| formula | activation energy of diffusion [eV], measured |
|---|---|
| Au (mono-vacancy contribution, from analysis of several experimental data sets, for Au) | 1.75 |
| SrF2 (Fm-3m, fluorite type, for Sr, 1273 to 1473 K) | 4.3 |